Task: give the experimental result for AlPO4 (C8 (quartz type)).
Answer: unit cell a = 4.9 Å

Task: give the experimental result for CaMnF6 (R-3, LiSbF6 type).
Answer: unit cell a = 5.21 Å, c = 14.13 Å